When BaTiO3 (tetragonal, approximate absorption edge, optical absorption) is measured, the optical gap is 3.2 eV.

When BiI3 (film, Tauc exponent 1/2, UV-vis Tauc plot) is measured, the optical gap is 1.8 eV.

When BaSi2 (film, evaporated film on Si(100), photoresponse onset) is measured, the optical gap is 1.28 eV.

When Al0.83In0.17N (film, approximate, lattice-matched to GaN, on GaN/sapphire, reflectance interference fringe edge) is measured, the optical gap is 4.3 eV.

Researchers measured ZnS (film, spray pyrolysis film) and found that its optical gap is 3.32 eV.

Researchers measured Ba0.82Ca0.18Zr0.08Ti0.92O3 (ceramic, direct, (αhν)^2 plot, UV-visible Tauc plot) and found that its optical gap is 3.07 eV.

Researchers measured ZnO (film, pyrolyzed at 300 C, annealed at 600 C, Tauc plot) and found that its optical gap is 3.29 eV.

Researchers measured IrSe2 (approximate, 298 K) and found that its optical gap is 1.0 eV.

Researchers measured RuSe2 (direct, 300 K) and found that its optical gap is 1.0 eV.

When BiOBr (powder, nanoflower powder, diffuse reflectance) is measured, the optical gap is 2.92 eV.

When Ga5Ge40Se55 (amorphous, film, as-evaporated film, 531 nm thick, transmission) is measured, the optical gap is 1.98 eV.

Researchers measured MoO3 (Pnma, powder, α, orthorhombic, nanoplates 200 to 300 nm thick, approximate value, diffuse reflectance spectroscopy) and found that its optical gap is 2.95 eV.

When CuGaSe2 (film, co-evaporated, slightly Cu-poor, Cu:Ga:Se = 23.3:25.7:51) is measured, the optical gap is 1.68 eV.

Researchers measured GaAs and found that its optical gap is 1.52 eV.

When SnO2 (film, F-doped, direct transition, Burstein-Moss widened, optical absorption) is measured, the optical gap is 4.21 eV.

When LiNbO3 (amorphous, film, laser-deposited in 0.06 mbar oxygen, target melt Li/Nb 1.2, optical absorption, 298 K) is measured, the optical gap is 3.6 eV.

Researchers measured Nb3O7Cl (optical absorption, along b) and found that its optical gap is 3.35 eV.

Researchers measured K0.83Fe1.53Se2 (indirect, rough value from extrapolation, infrared optical conductivity, in the basal plane) and found that its optical gap is 0.03 eV.

Researchers measured CuIn5Se8 (ordered vacancy compound) and found that its optical gap is 1.32 eV.

When Si0.922H0.066N0.012 (amorphous, film, hydrogenated, 6.6 at.% H, 1.2 at.% N, ellipsometry) is measured, the optical gap is 1.4 eV.

Researchers measured Cu21.99In25.80Ga3.78Se48.43 (film, direct-gap plot, deposited at 400 °C, transmittance Tauc plot) and found that its optical gap is 1.09 eV.

When Ge2Sb2Te5 (amorphous, film, Tauc gap, Tauc plot) is measured, the optical gap is 0.7 eV.

Researchers measured ZnO (film, spin-coated sol-gel film on texturized silicon, photoluminescence) and found that its optical gap is 3.44 eV.

Researchers measured PbSe (300 K) and found that its optical gap is 0.26 eV.

When SnS (P213, film, cubic) is measured, the optical gap is 1.75 eV.

Researchers measured C0.88H0.12 (amorphous, film, a-C:H, r.f. plasma from benzene, 300 V bias, sp3/sp2 0.4) and found that its optical gap is 1.52 eV.

Researchers measured C (diamond, intrinsic absorption edge, natural diamond) and found that its optical gap is 5.49 eV.

When Zr3N4 (film, orthorhombic, indirect, approximate, optical transmission) is measured, the optical gap is 1.8 eV.

Researchers measured SiC (F-43m, 3C, excitonic gap, 0 K) and found that its optical gap is 2.39 eV.

Researchers measured La2O3 (film, hexagonal, annealed at 600 °C, poorly crystallised, optical absorption) and found that its optical gap is 5.2 eV.

Researchers measured LuFe0.85Co0.15O3 (powder, UV-visible absorption) and found that its optical gap is 1.75 eV.

Researchers measured YbS (Fm-3m, optical spectroscopy) and found that its optical gap is 0.98 eV.